NaCo2O4 (ceramic, sintered at 950 C from Na-rich sol-gel powder with 2 wt% NaOH, 298 K) | measured | thermal conductivity 0.66 W/(m K)
Ti (1400 K) | measured | thermal conductivity 24 W/(m K)
Fe (α, 1000 K) | measured | thermal conductivity 32.8 W/(m K)
Nb2SnC (211 MAX phase, 300 K) | measured | thermal conductivity 17 W/(m K)
AlN (ceramic, 95% purity, zero open porosity) | measured | thermal conductivity 170 W/(m K)
Re (1500 K) | measured | thermal conductivity 47.8 W/(m K)
Si3N4 (ceramic, substrate ceramic, density 3.22 g/cm3) | measured | thermal conductivity 90 W/(m K)
(La0.2Ce0.2Nd0.2Sm0.2Eu0.2)2Zr2O7 (Fd-3m, ceramic, pyrochlore, sintered, equimolar rare earths) | measured | thermal conductivity 2.1 W/(m K)
Ba7.77Al15.16Si31.07 (clathrate, lattice part, electronic part subtracted by Wiedemann-Franz, approximate, 298 K) | measured | thermal conductivity 1.2 W/(m K)
Ca3Al2Si3O12 (Ia-3d, grossular) | measured | thermal conductivity 5.644 W/(m K)
NaCl (500 K) | measured | thermal conductivity 3.4 W/(m K)
Al2O3 (ceramic, >99% Al2O3, mean of various manufacturers, 293 K) | measured | thermal conductivity 30 W/(m K)
Mo (400 K) | measured | thermal conductivity 135 W/(m K)
Sn (pure, 373.15 K) | measured | thermal conductivity 59.313 W/(m K)
Sr (373 K) | measured | thermal conductivity 32.5 W/(m K)
Sm2Zr2O7 (ceramic, 1473 K) | measured | thermal conductivity 1.77 W/(m K)